In the laboratory, LiNbO3 (trigonal, in the basal plane, 298 K) shows a static permittivity of 80.
In the laboratory, Al2O3 (at 1 MHz, 298 K) shows a static permittivity of 9.3.
In the laboratory, NdGaO3 shows a static permittivity of 24.
In the laboratory, Pb(Zr0.54Ti0.46)O3 (ceramic, perovskite, poled, constant stress, perpendicular to poling axis, 298 K) shows a static permittivity of 990.
According to lab measurements, BaTiO3 (ceramic, poled ceramic, along poling axis, constant stress (free), along c) has a static permittivity of 1900.
In the laboratory, Pb(Mg0.21667Nb0.43333Ti0.35)O3 (film, thin film, at 1 kHz, along [001]) shows a static permittivity of 2200.
According to lab measurements, Mg5Nb4O15 (Cmcm, ceramic, pseudo-brookite, microwave frequency) has a static permittivity of 11.
According to lab measurements, Pb(Zr0.3478Ti0.3922Ni0.052Zn0.0347Nb0.1733)O3 (ceramic, tetragonal perovskite, at 1 kHz, 1.66 um grains, 95% dense, 298 K) has a static permittivity of 1600.
According to lab measurements, Ba(Gd0.5Nb0.5)O3 (ceramic, microwave frequency) has a static permittivity of 40.
In the laboratory, La0.1Li0.1NaBa1.8Nb5O15 (orthorhombic tungsten bronze, at 10 kHz, along a, 298 K) shows a static permittivity of 350.
According to lab measurements, MgO (at 8 GHz, 80 K) has a static permittivity of 9.8.
In the laboratory, K0.5Na0.5NbO3 (ceramic, at 1 kHz, 98% dense) shows a static permittivity of 580.
According to lab measurements, LaAlO3 (at 10 GHz, 77 K) has a static permittivity of 23.
According to lab measurements, Al2O3 (ceramic, alumina substrate, at 1 GHz) has a static permittivity of 10.1.
In the laboratory, BaO (at 1 MHz, 298 K) shows a static permittivity of 34.
In the laboratory, Ba4.5Sm7.2La1.8Ti18O54 (ceramic, at about 3 GHz, low fired density 5.53 g/cm3, 298 K) shows a static permittivity of 80.